Measured properties

According to lab measurements, Pt0.678Rh0.322 (20 wt% Rh) has a melting point of 1900 °C.
In the laboratory, GaAs shows a melting point of 1260 °C.
In the laboratory, Tb shows a melting point of 1355 °C.
In the laboratory, WF4O shows a melting point of 106 °C.
In the laboratory, BF3 (triple point) shows a melting point of -128.7 °C.
According to lab measurements, MgCr2O4 has a melting point of 2350 °C.
According to lab measurements, (Na2S)2H2O (incongruent) has a melting point of 88 °C.
According to lab measurements, NaNO3 has a melting point of 311 °C.
In the laboratory, S3Cl2 shows a melting point of -45 °C.
In the laboratory, CaBr2 (decomposes slowly) shows a melting point of 730 °C.
According to lab measurements, NH4Cl(NH3)3 (solid, congruent, ammoniate in salt-ammonia system) has a melting point of 10.7 °C.
In the laboratory, Ta5Si3 (high-temperature phase) shows a melting point of 2550 °C.
In the laboratory, BaS3 (melts with decomposition) shows a melting point of 554 °C.
In the laboratory, SnSe (congruent, approximate) shows a melting point of 871 °C.
In the laboratory, PtSb2 (congruent) shows a melting point of 1210 °C.
According to lab measurements, PbSiO3 (monoclinic) has a melting point of 764 °C.